## Nb0.40Ti0.30Hf0.30 (bcc)
Measured results
superconducting temperature: 9.5 K

## LaIr2 (Fd-3m, C15)
Measured results
superconducting temperature: 0.5 K

## La0.2Na0.8Fe2As2
Measured results
superconducting temperature: 27 K

## YBa2Cu4O8 (ambient pressure)
Measured results
superconducting temperature: 80 K

## Tl2Ba2CaCu2O8 (tetragonal)
Measured results
superconducting temperature: 105 K

## La1.85Sr0.15CuO4
Measured results
superconducting temperature: 42 K

## FeSe0.5Te0.5 (film, onset, highest among PLD films on SrTiO3, reduced c)
Measured results
superconducting temperature: 17 K

## La1.8Sr0.2Cu0.98Mn0.02O4 (onset, nominal oxygen content)
Measured results
superconducting temperature: 33 K

## V3(Ga0.78Sn0.22) (Pm-3n, Cr3Si type)
Measured results
superconducting temperature: 6.9 K

## Ti
Measured results
superconducting temperature: 0.39 K

## GePt
Measured results
superconducting temperature: 0.4 K

## Bi2Sr2CaCu2O8
Measured results
superconducting temperature: 91 K

## K3C60 (approximate value)
Measured results
superconducting temperature: 18 K

## YBa2Cu3O6.97 (ceramic, onset of transition)
Measured results
superconducting temperature: 93 K

## Ti0.75Nb0.25
Measured results
superconducting temperature: 6.5 K

## NaFe0.972Co0.028As (approximate)
Measured results
superconducting temperature: 20 K